Ti (P63/mmc, α-hcp, along a) by measurement -> unit cell a = 2.95 Å
HfC (Fm-3m, B1 NaCl) by measurement -> unit cell a = 4.64 Å